{"formula": "AlN (P63mc, film, wurtzite, sputtered, higher nitrogen flow, low crystallinity)", "source": "experimental", "nanoindentation hardness [GPa]": 13.6}
{"formula": "Si ((100) face, undoped)", "source": "experimental", "nanoindentation hardness [GPa]": 12}
{"formula": "C (amorphous, film, tetrahedral amorphous carbon (ta-C), 50 nm film on Si, corrected for substrate and tip blunting)", "source": "experimental", "nanoindentation hardness [GPa]": 38}
{"formula": "Ta2O5 (film, e-beam deposited on Co-Cr substrate)", "source": "experimental", "nanoindentation hardness [GPa]": 4.7}
{"formula": "SiC (grains in sintered ceramic with 1 wt% CNT, mean of 50 and 100 mN indents, 298 K)", "source": "experimental", "nanoindentation hardness [GPa]": 30.2}
{"formula": "ZnTe (film, epilayer)", "source": "experimental", "nanoindentation hardness [GPa]": 1.5}
{"formula": "Al2O3 (amorphous, film, 0.5 um PLD film on Inconel)", "source": "experimental", "nanoindentation hardness [GPa]": 7.74}
{"formula": "TiN (film, arc ion plated coating)", "source": "experimental", "nanoindentation hardness [GPa]": 25}
{"formula": "Si ((111) face, at 100 uN load, virgin surface)", "source": "experimental", "nanoindentation hardness [GPa]": 11.7}
{"formula": "Al12Mg17 (β, precipitate in AZ 61 alloy, 4 mN peak load)", "source": "experimental", "nanoindentation hardness [GPa]": 4.3}
{"formula": "Al", "source": "experimental", "nanoindentation hardness [GPa]": 0.52}
{"formula": "Cr0.415Al0.585N (film, B1 cubic)", "source": "experimental", "nanoindentation hardness [GPa]": 36.3}
{"formula": "Nb (polycrystal, 50 mN load)", "source": "experimental", "nanoindentation hardness [GPa]": 1.26}
{"formula": "C (amorphous, film, diamond-like carbon, sputtered at room temperature, 100 W, on Al)", "source": "experimental", "nanoindentation hardness [GPa]": 10.6}
{"formula": "SiO2 (amorphous, film, PECVD, 50 nm indentation depth)", "source": "experimental", "nanoindentation hardness [GPa]": 9.5}
{"formula": "SiO2 (amorphous, fused quartz)", "source": "experimental", "nanoindentation hardness [GPa]": 8.3}
{"formula": "Fe3O4 ((100) face, magnetite, contact depth above 20 nm, in air, mechanically polished natural crystal)", "source": "experimental", "nanoindentation hardness [GPa]": 10.2}
{"formula": "C (amorphous, film, amorphous carbon (a-C), cathodic arc, 100 nm film on Si, 0.2 mN load, 298 K)", "source": "experimental", "nanoindentation hardness [GPa]": 24}
{"formula": "Hf0.44Zr0.44Ti0.12CoSb0.8Sn0.2 (polycrystal, half-Heusler, ball-milled and hot-pressed)", "source": "experimental", "nanoindentation hardness [GPa]": 12}
{"formula": "SiC (film, RF sputtered, 400 nm thick on Si)", "source": "experimental", "nanoindentation hardness [GPa]": 27}
{"formula": "CoCrFeNi (polycrystal, fcc, as-cast, 10 mN load, 298 K)", "source": "experimental", "nanoindentation hardness [GPa]": 3.8}
{"formula": "Hf0.25Zr0.75NiSn0.99Sb0.01 (polycrystal, half-Heusler)", "source": "experimental", "nanoindentation hardness [GPa]": 9.1}
{"formula": "TaON (film, magnetron sputtered coating on stainless steel)", "source": "experimental", "nanoindentation hardness [GPa]": 13.3}
{"formula": "C0.70H0.27 (amorphous, film, hydrogenated amorphous carbon, PECVD above 500 C, low ion energy, sp2 rich; composition in atomic fractions, 3% unassigned)", "source": "experimental", "nanoindentation hardness [GPa]": 1.8}